{"formula": "GdNi4B", "source": "measured", "Curie temperature [K]": 36}